{"formula": "MgO (ceramic, theoretical density)", "source": "experimental", "density [g/cm³]": 3.58}
{"formula": "Cs3Bi (Fm-3m, β)", "source": "experimental", "density [g/cm³]": 4.92}
{"formula": "CaMg(CO3)2 (dolomite, approximate value, natural mineral)", "source": "experimental", "density [g/cm³]": 2.85}
{"formula": "Co1.5Ni1.5S4 (Fd-3m, siegenite, calculated from X-ray cell for Co:Ni = 1:1)", "source": "experimental", "density [g/cm³]": 4.826}
{"formula": "Yb4Sn2S9 (orthorhombic Pmcb)", "source": "experimental", "density [g/cm³]": 5.62}
{"formula": "Ca(UO2)(CO3)2(H2O)5 (zellerite, calculated from unit cell)", "source": "experimental", "density [g/cm³]": 3.242}
{"formula": "Na2Se (cubic, 283 K)", "source": "experimental", "density [g/cm³]": 2.625}
{"formula": "H2O2 (solid, 273 K)", "source": "experimental", "density [g/cm³]": 1.6436}
{"formula": "Ti2.455S4 (P63mc, X-ray density)", "source": "experimental", "density [g/cm³]": 3.522}
{"formula": "YbB2 (hexagonal, theoretical density)", "source": "experimental", "density [g/cm³]": 9.47}
{"formula": "Rh(NH3)6Cl3 (298 K)", "source": "experimental", "density [g/cm³]": 2.008}
{"formula": "GdS2", "source": "experimental", "density [g/cm³]": 5.98}
{"formula": "Gd2O2S (ceramic, hexagonal, Pr,Ce,F-doped)", "source": "experimental", "density [g/cm³]": 7.34}
{"formula": "SiO2 (quartz (rock crystal), 298 K)", "source": "experimental", "density [g/cm³]": 2.65}
{"formula": "BaMn0.5U0.5O3 (perovskite, from unit-cell volume)", "source": "experimental", "density [g/cm³]": 7.125}
{"formula": "Sr2ZnGe2OS6 (tetragonal, experimental density)", "source": "experimental", "density [g/cm³]": 3.61}
{"formula": "TaS2", "source": "experimental", "density [g/cm³]": 6.9}
{"formula": "UAl3 (Pm-3m, AuCu3 type)", "source": "experimental", "density [g/cm³]": 6.7}
{"formula": "Na8K3Fe(SO4)6(OH)2(H2O)10 (R-3, ungemachite)", "source": "experimental", "density [g/cm³]": 2.287}
{"formula": "P4O10 (H (hexagonal))", "source": "experimental", "density [g/cm³]": 2.3}
{"formula": "Cs2NaGdCl6", "source": "experimental", "density [g/cm³]": 3.52}
{"formula": "Zr (1135 K)", "source": "experimental", "density [g/cm³]": 6.35}
{"formula": "AcOCl (P4/nmm, PbFCl type, X-ray density from lattice constants)", "source": "experimental", "density [g/cm³]": 7.23}
{"formula": "ThTe3 (P21/m, ZrSe3 type, monoclinic, X-ray density)", "source": "experimental", "density [g/cm³]": 7.44}
{"formula": "Pb(UO2)(TeO3)2 (moctezumite, calculated from X-ray cell)", "source": "experimental", "density [g/cm³]": 7.256}
{"formula": "Na3Fe2S4 (Pnma, X-ray density)", "source": "experimental", "density [g/cm³]": 2.71}
{"formula": "Ca6Al2(SO4)3(OH)12(H2O)26 (P31c, ettringite, 298 K)", "source": "experimental", "density [g/cm³]": 1.73}
{"formula": "ZrB2 (P6/mmm, AlB2 type)", "source": "experimental", "density [g/cm³]": 6.09}
{"formula": "Li3AlP2 (orthorhombic, calculated from X-ray cell)", "source": "experimental", "density [g/cm³]": 1.866}
{"formula": "K2S4O6", "source": "experimental", "density [g/cm³]": 2.296}
{"formula": "CoCO3", "source": "experimental", "density [g/cm³]": 4.2}
{"formula": "(BiO)2MoO4 (koechlinite, calculated from X-ray cell)", "source": "experimental", "density [g/cm³]": 8.29}